Measured properties

CdS0.015Se0.985 (A1, upper of two modes, along c) was studied experimentally, and its zone-centre LO phonon equals 271 cm⁻¹. Cd0.04Zn0.96Te (gap mode of Cd, not main mode, 293 K) was studied experimentally, and its zone-centre LO phonon equals 154 cm⁻¹. PbS (cubic) was studied experimentally, and its zone-centre LO phonon equals 212 cm⁻¹. In0.39Ga0.61N (P63mc, film, wurtzite, A1, main component of two-peak fit, grown at 925 C) was studied experimentally, and its zone-centre LO phonon equals 682 cm⁻¹.